composition, source, density [g/cm³]
Al2O3 (trigonal), lab-measured, 4
"CoAsS (cobaltite, 298 K)", lab-measured, 6.1
Fe0.953O (wuestite), lab-measured, 5.7471
"VC (fcc, from lattice parameter)", lab-measured, 5.83
CaLu2Te4 (rhombohedral), lab-measured, 6.42
Pb3(CO3)2(OH)2 (specific gravity of pigment), lab-measured, 6.7
"Ru (hexagonal, 293 K)", lab-measured, 12.2
K2CrO4 (tarapacaite), lab-measured, 2.73
"PbCO3 (cerussite, printed as specific gravity)", lab-measured, 6.5
Rb2GeTe4 (X-ray density from lattice parameters), lab-measured, 4.53
Na0.62WO3 (perovskite), lab-measured, 7.44
"Cu3Al4(PO4)3(OH)9(H2O)4 (zapatalite, calculated from X-ray cell)", lab-measured, 3.017